Reported measurements

LaCo4B (P6/mmm, CeCo4B type, 298 K) | experimental | unit cell c = 6.86 Å